Experimental results

As (atomisation enthalpy at 298 K from standard-state element, 298 K) by measurement -> cohesive energy 302.5 kJ/mol
Th (standard enthalpy of atomization) by measurement -> cohesive energy 602 kJ/mol
Se (standard enthalpy of atomisation, from standard state) by measurement -> cohesive energy 227 kJ/mol
Ag (atomization energy) by measurement -> cohesive energy 284.6 kJ/mol